Experimental results

formula & method & density [g/cm³] \\
\hline
TiNi & experiment & 6.4 \\
ZnS (F-43m, sphalerite, specific gravity, orange gem material) & experiment & 4.09 \\
Al(OH)3 (P21/c, gibbsite, X-ray density, 298 K) & experiment & 2.441 \\
FeS2 (Pa-3, pyrite, natural mineral, specific gravity) & experiment & 5 \\
NaF (cubic, 300 K) & experiment & 2.804 \\
Ni0.949V0.051 (polycrystal, 293 K) & experiment & 8.86 \\
AlSb (F-43m, zincblende) & experiment & 4.28 \\
Mg2Al4O6SiO4 (sapphirine) & experiment & 3.486 \\